Measured properties

When Ca8Mn10(SiO4)3(Si3O10)3(OH)10(H2O)4 (orientite, natural mineral, measured specific gravity) is measured, the density is 3.33 g/cm³.